Experimental results

Task: give the experimental result for Cr2Nb3S6.
Answer: Curie temperature 65 K

Task: give the experimental result for HoN.
Answer: Curie temperature 13 K